LiLa3SnS7
Band gap: 2.4 eV

Al2La
Band gap: 0 eV